Reported measurements

composition & method & superconducting temperature [K] \\
\hline
DyNi2B2C (approximate) & experiment & 6 \\
Tl2Ba2Ca2Cu3O10 (nominal composition) & experiment & 122 \\
TlBa2Ca3Cu4O11 (Tl-1234, slightly Ca-deficient, Ca 2.96 per formula unit) & experiment & 114 \\
TbMo6S8 (Chevrel phase) & experiment & 1.65 \\
In (I4/mmm, In type) & experiment & 3.4087 \\
Nb0.75Zr0.25 (disordered solid solution) & experiment & 11 \\
YBa2Cu3O7 (film, resistive midpoint, laser-deposited c-axis film on SrTiO3) & experiment & 88 \\
Pd0.9Pt0.1Te2 (P-3m1, C6) & experiment & 1.65 \\